Experimental results

Q: What linear thermal expansion coefficient has been measured for Al3.92Cr0.50Si1.58O9.79 (mullite, about 10 wt% Cr2O3, along c, 573 to 1273 K)?
A: 5.6 10⁻⁶/K.

Task: give the experimental result for ZrW2O8.
Answer: linear thermal expansion coefficient -8.7 10⁻⁶/K

Task: give the experimental result for LaCrO3.
Answer: linear thermal expansion coefficient 9.5 10⁻⁶/K

Q: What linear thermal expansion coefficient has been measured for GaN (Si-doped, along a, 298 to 573 K)?
A: 5.1 10⁻⁶/K.

Q: What linear thermal expansion coefficient has been measured for Bi0.95La0.05NiO3 (ceramic, perovskite, across charge-transfer transition, coexisting triclinic and orthorhombic phases, 320 to 380 K)?
A: -82 10⁻⁶/K.

Task: give the experimental result for BN (ceramic, parallel to pressing direction, 2.08 g/cm3, contains 6% B2O3, 348 to 1273 K).
Answer: linear thermal expansion coefficient 2.8 10⁻⁶/K

Q: What linear thermal expansion coefficient has been measured for CaO (cubic, 811 to 1366 K)?
A: 14.4 10⁻⁶/K.

Task: give the experimental result for UGaRu (P-62m, Fe2P type, high-temperature region, along a).
Answer: linear thermal expansion coefficient 10.7 10⁻⁶/K

Q: What linear thermal expansion coefficient has been measured for LiIO3 (hexagonal, along a)?
A: 28 10⁻⁶/K.

Task: give the experimental result for Fe2TiO5 (orthorhombic, along a, 293 to 1293 K).
Answer: linear thermal expansion coefficient 0.6 10⁻⁶/K

Task: give the experimental result for SrLaAlO4.
Answer: linear thermal expansion coefficient 10 10⁻⁶/K

Task: give the experimental result for Al2O3 (in the basal plane, 273 to 1500 K).
Answer: linear thermal expansion coefficient 8.05 10⁻⁶/K